Reported measurements

When Bi2Te3 is measured, the hole mobility is 0.049 m²/(V s).
When Si (intrinsic, 77 K) is measured, the hole mobility is 1.1 m²/(V s).
When Cu2O is measured, the hole mobility is 0.01 m²/(V s).
Researchers measured Pb0.8Sn0.2Te (film, p-type epitaxial layer, hole concentration up to 2e17 cm-3, low temperature (apparently 77 K)) and found that its hole mobility is 2 m²/(V s).
Researchers measured Si (Fd-3m, diamond, highest reported value, Hall, 300 K) and found that its hole mobility is 0.05 m²/(V s).